{"formula": "TbP (rock salt, for Tb)", "source": "experimental", "ordered moment [μB]": 6.2}
{"formula": "DySb (field-induced ferrimagnetic phase with HoP structure, 30 kOe along [110], not zero-field state, for Dy, 4.2 K)", "source": "experimental", "ordered moment [μB]": 10}
{"formula": "Dy2O2S (P-3m1, for Dy, 1.5 K)", "source": "experimental", "ordered moment [μB]": 4.41}
{"formula": "YFe10V2 (I4/mmm, ThMn12 type, 8i site, for Fe, 298 K)", "source": "experimental", "ordered moment [μB]": 1.53}
{"formula": "Mn2TiO4 (α, Mn II and Mn III sites, for Mn)", "source": "experimental", "ordered moment [μB]": 4.8}
{"formula": "UP0.75S0.25 (type IA antiferromagnetic structure, for U, 4 K)", "source": "experimental", "ordered moment [μB]": 1.7}
{"formula": "Pb2Sr2TbCu3O8 (powder, for Tb)", "source": "experimental", "ordered moment [μB]": 9.1}
{"formula": "Fe3Si (Fm-3m, Cu2MnAl type, Fe I site, for Fe)", "source": "experimental", "ordered moment [μB]": 1.51}
{"formula": "ErRh4B4 (powder, saturated ferromagnetic moment at low temperature, for Er)", "source": "experimental", "ordered moment [μB]": 5.6}